composition	melting point (measured) [°C]
Pt0.899Ir0.101 (liquidus temperature)	1800